formula	monoclinic angle β (experimental) [°]
K3Cu3FeO2(SO4)4 (klyuchevskite)	101.5
La2Cl3 (powder, Gd2Cl3 type)	119.14
Hg6Si2O7 (edgarbaileyite)	112.07
Na2Mn5FeAl(PO4)6 (bobfergusonite)	97.21